| composition | activation energy of diffusion [kJ/mol], measured |
|---|---|
| Ti (alpha, for C, 873 to 1073 K) | 128 |
| Zn0.986Ag0.014 (for Zn, along c, 593 to 688 K) | 92 |
| Zn (for Hg, in the basal plane, 533 to 686 K) | 84 |
| Mo (for H, 500 to 1100 K) | 22 |
| Ca (for Ca) | 161 |
| KBr (for Xe, 290 to 570 K) | 135 |
| Cd (for Zn, 453 to 573 K) | 80 |
| Mo (for C, 493 to 543 K) | 116 |
| Ti (alpha, for Mn, along c, 878 to 1135 K) | 161 |
| Zr (Im-3m, polycrystal, β, for Be, 1188 to 1573 K) | 130 |
| Ag0.974Tl0.026 (polycrystal, for Tl, 913 to 1073 K) | 165 |
| Fe (α, for S, 973 to 1173 K) | 232 |
| MgO (Cr-doped, extrinsic, corrected by subtracting background impurity contribution; equals complex motion minus association energy, for Cr) | 82 |
| CaO (Fm-3m, NaCl type, for Ca) | 322 |
| CaCO3 (R-3c, calcite, at 0.02-24 bar, for C) | 364 |
| PbS (Fm-3m, halite, for S) | 133 |
| Ni (interdiffusion, 0 to 0.93 at% Mo, for Mo, 1423 to 1673 K) | 288 |
| Zn (hcp, self-diffusion, for Zn, in the basal plane) | 102 |
| Nb (below 1000 K, for T) | 13 |
| Co0.299Ni0.701 (chemical interdiffusion, for Ni, 1153 to 1573 K) | 254 |
| Al (polycrystal, for Al, 573 to 923 K) | 144 |
| Ni (for Cu) | 256 |
| V0.015Zr0.985 (polycrystal, for V, 1166 to 1480 K) | 101 |
| Fe (γ, for S, 1223 to 1625 K) | 236 |
| NaCl (for Ca, 700 to 1020 K) | 87 |
| Ag2S (α, for Ag, 443 to 693 K) | 13 |
| Cu (for Al) | 165 |
| Al (for H, 633 to 873 K) | 41 |
| Cu (fcc, for Al) | 166 |
| Fe (for H, 1173 to 1673 K) | 42 |
| Mo (self-diffusion, for Mo) | 460 |
| FeTi (polycrystal, for Fe, 1123 to 1373 K) | 240 |